Reported measurements

compound & method & Vickers hardness [kgf/mm²] \\
\hline
Pt0.861Cu0.139 (5 wt% Cu, as cast) & experiment & 120 \\
TiO2 (load 0.05 kgf) & experiment & 1180 \\
Ag & experiment & 25 \\
TiN (film, HV 0.05 load, coating) & experiment & 2756 \\